Sn (standard enthalpy of atomization at 298 K, 298 K) was studied experimentally, and its cohesive energy equals 301 kJ/mol.